- TiSi2 (film, co-sputtered, on n+ polysilicon, 300 K): resistivity (experimental) 25 μΩ cm